Values from experiment

When Cd (P63/mmc, hcp, 295 K) is measured, the resistivity is 7.25 μΩ cm. Researchers measured ZrGe2 and found that its resistivity is 41.5 μΩ cm. When Cu (printed as conductivity, 293 K) is measured, the resistivity is 1.75 μΩ cm. Researchers measured Al and found that its resistivity is 2.63 μΩ cm. When C (polycrystal, graphite, highly oriented pyrolytic graphite, in the basal plane, 77.4 K) is measured, the resistivity is 22.05 μΩ cm. When Cu (printed as conductivity, 273 K) is measured, the resistivity is 1.55 μΩ cm. When Mg (conductivity, 292 K) is measured, the resistivity is 4.81 μΩ cm. When Sn (I41/amd, β (white tin), tetragonal, 293 K) is measured, the resistivity is 11.5 μΩ cm. When Re (hcp, 273 K) is measured, the resistivity is 18.9 μΩ cm. When W (average value for heating conductor, 1773 K) is measured, the resistivity is 49 μΩ cm. When Cu0.706Zn0.294 (polycrystal, annealed strip, 293 K) is measured, the resistivity is 6.17 μΩ cm. When Be (300 K) is measured, the resistivity is 3.76 μΩ cm.